Laboratory data

## Lu (P63/mmc, α, hcp (A3), for Lu-Lu, 298 K)
Measured results
bond length: 3.434 Å

## Nb3Cl5O2 (Pmmn, Nb2-O, inner ligand, for Nb-O)
Measured results
bond length: 2.014 Å

## Co(NH3)6I3 (mean metal-ammonia distance, for Co-N)
Measured results
bond length: 1.936 Å

## MnF3 (short bond of three distinct Mn-F distances, for Mn-F)
Measured results
bond length: 1.8 Å

## Na2Se (for Na-Se)
Measured results
bond length: 2.95 Å

## HoAgSn (P63mc, GaGeLi type, for Ho-Sn)
Measured results
bond length: 3.259 Å

## (Mn0.37Fe0.63)2O3 (Ia-3, cubic bixbyite, mixed Mn/Fe 24(d) site, shortest of three distances, for Mn-O, 298 K)
Measured results
bond length: 1.93 Å

## Ge (Fd-3m, diamond, listed as at melting point, for Ge-Ge)
Measured results
bond length: 2.45 Å

## As4S3 (Pnma, α-dimorphite, shortest As-S, within molecule, for As-S)
Measured results
bond length: 2.2 Å

## UN2 (Fm-3m, fluorite, for U-N)
Measured results
bond length: 2.3 Å

## RbMnF4 (medium equatorial bond, second Mn site, for Mn-F, 9.6 K)
Measured results
bond length: 1.92 Å

## Sb2O3 (cubic, shortest Sb(III)-O distance, for Sb-O)
Measured results
bond length: 1.977 Å

## Sr8Ag5Si9 (C222, distorted AlB2 type, for Si-Si)
Measured results
bond length: 2.33 Å

## CsMgCl3 (for Mg-Cl)
Measured results
bond length: 2.496 Å

## Cu16Mg6Si7 (Fm-3m, Th6Mn23 type, for Mg-Si)
Measured results
bond length: 3.02 Å

## TaSe3 (P21/m, monoclinic, normal form, shortest intrachain anion pair, for Se-Se)
Measured results
bond length: 2.58 Å